{"formula": "V", "source": "experimental", "cohesive energy [kJ/mol]": 514.2}
{"formula": "Rh (standard sublimation enthalpy to atoms)", "source": "experimental", "cohesive energy [kJ/mol]": 557}
{"formula": "Er (heat of sublimation)", "source": "experimental", "cohesive energy [kJ/mol]": 311.7}
{"formula": "Cd (atomisation enthalpy at 298 K, from standard state, 298 K)", "source": "experimental", "cohesive energy [kJ/mol]": 111.8}
{"formula": "PbO2 (atomisation enthalpy at 298 K, 298.15 K)", "source": "experimental", "cohesive energy [kJ/mol]": 970.7}
{"formula": "Ir (heat of sublimation at 25 C, 298 K)", "source": "experimental", "cohesive energy [kJ/mol]": 690}
{"formula": "C (graphite, enthalpy of atomisation at 298 K, 298.15 K)", "source": "experimental", "cohesive energy [kJ/mol]": 716.68}
{"formula": "Cs (enthalpy of atomization at 298 K, 298 K)", "source": "experimental", "cohesive energy [kJ/mol]": 78}
{"formula": "Tb (atomisation enthalpy at 298 K, 298 K)", "source": "experimental", "cohesive energy [kJ/mol]": 388.7}
{"formula": "C (Fd-3m, diamond, 0 K)", "source": "experimental", "cohesive energy [kJ/mol]": 709}
{"formula": "Mn (enthalpy of atomization)", "source": "experimental", "cohesive energy [kJ/mol]": 283}
{"formula": "Am (atomisation enthalpy)", "source": "experimental", "cohesive energy [kJ/mol]": 284}
{"formula": "Ag", "source": "experimental", "cohesive energy [kJ/mol]": 284}
{"formula": "MgCO3 (standard enthalpy of atomisation)", "source": "experimental", "cohesive energy [kJ/mol]": 2725}
{"formula": "Rb (enthalpy of formation of monatomic gas at 298 K, 298 K)", "source": "experimental", "cohesive energy [kJ/mol]": 80.9}
{"formula": "Ba(OH)2(H2O)8 (standard enthalpy of atomisation, 298 K)", "source": "experimental", "cohesive energy [kJ/mol]": 9931.6}
{"formula": "Hf (standard enthalpy of atomisation)", "source": "experimental", "cohesive energy [kJ/mol]": 619}
{"formula": "Cs (standard enthalpy of atomization, not 0 K)", "source": "experimental", "cohesive energy [kJ/mol]": 76.06}
{"formula": "Cu (heat of sublimation at 25 C, 298 K)", "source": "experimental", "cohesive energy [kJ/mol]": 341.2}
{"formula": "Pb (sublimation enthalpy to monatomic gas at 298 K, 298 K)", "source": "experimental", "cohesive energy [kJ/mol]": 195}
{"formula": "W (enthalpy of atomization)", "source": "experimental", "cohesive energy [kJ/mol]": 860}
{"formula": "Ce (enthalpy of atomisation at 298 K, from standard state, 298 K)", "source": "experimental", "cohesive energy [kJ/mol]": 423}
{"formula": "Ca (enthalpy of sublimation or atomization)", "source": "experimental", "cohesive energy [kJ/mol]": 177}
{"formula": "Ti (enthalpy of atomization at room temperature, 298 K)", "source": "experimental", "cohesive energy [kJ/mol]": 471}